- Th (atomisation enthalpy at 298 K from standard-state element, 298 K): cohesive energy (experimental) 602 kJ/mol